Laboratory data

composition	unit cell (experimental)
SrY2S4 (I-43d, powder, Th3P4 type)	a = 8.504 Å
FeZn13 (powder, zeta)	a = 10.88 Å, b = 7.611 Å, c = 5.079 Å
UNI (P4/nmm, PbFCl type)	a = 3.99 Å, c = 9.206 Å
NaCrS2 (R-3m, CsCl2I type)	a = 3.534 Å, c = 19.49 Å
FeAlPO5 (monoclinic)	b = 10.549 Å
NaLa(WO4)2 (I41/a, scheelite)	a = 5.357 Å, c = 11.743 Å
RbCaF3 (perovskite)	a = 4.452 Å
Ca5(PO4)3OH (hexagonal)	c = 6.883 Å